By experiment, one obtains for CuGd3SnS7 (hexagonal) a density of 5.69 g/cm³.
Measurements on Cu5As2 (P63/mmc, koutekite, hexagonal, calculated from unit cell) yield a density of 8.38 g/cm³.